Experimental results

- H2SeO4: density (measured) 2.9 g/cm³
- SrB8O13 (P21/c, X-ray density): density (measured) 2.714 g/cm³
- Pb11Sb13S32 (disulfodadsonite, calculated from X-ray cell): density (measured) 5.898 g/cm³
- CrSBr (Pmmn, 100 K): density (measured) 4.148 g/cm³
- Al2O3 (R-3c, corundum, specific gravity of sapphire): density (measured) 4.02 g/cm³
- As (yellow, cubic As4, 291 K): density (measured) 2.026 g/cm³
- Ni: density (measured) 8.89 g/cm³
- NH4MnCl3 (Pm-3m, cubic perovskite, 298 K): density (measured) 2.335 g/cm³
- Sr(NO3)2(H2O)4 (monoclinic): density (measured) 2.249 g/cm³
- NH4NaHPO4(H2O)4 (microcosmic salt, 298 K): density (measured) 1.574 g/cm³
- Fe2O3 (hematite, mean value for mineral): density (measured) 5.1 g/cm³
- ThGe2 (theoretical): density (measured) 8.64 g/cm³